[experimental] SnO2 (film, 4d, unresolved doublet peak centre, for Sn): core-level binding energy = 27.2 eV
[experimental] KBr (3d5/2, for Br): core-level binding energy = 68.8 eV
[experimental] W (3s1/2, for W): core-level binding energy = 2817 eV
[experimental] Ce (O2,3, for Ce): core-level binding energy = 20 eV